Reported measurements

As measured, CaF2 (anion Frenkel, for F) is found to have a Frenkel pair formation energy of 2.7 eV.

As measured, AgBr (tabulated as formation free energy, for Ag) is found to have a Frenkel pair formation energy of 1.1 eV.

RbCl (undoped, from ionic conductivity analysis, for Cl) was studied experimentally, and its Frenkel pair formation energy equals 3.5 eV.

As measured, AgBr (for Ag) is found to have a Frenkel pair formation energy of 1.1 eV.

As measured, UO2 (for O) is found to have a Frenkel pair formation energy of 4.6 eV.

CdTe (singly charged vacancy and interstitial, for Cd) was studied experimentally, and its Frenkel pair formation energy equals 1.04 eV.

AgCl (for Ag) was studied experimentally, and its Frenkel pair formation energy equals 1.4 eV.

SrF2 (Fm-3m, fluorite, anion Frenkel, for F) was studied experimentally, and its Frenkel pair formation energy equals 2.3 eV.